Values from experiment

compound & method & heat of fusion [kJ/mol] \\
\hline
MnS (cubic) & experiment & 26.4 \\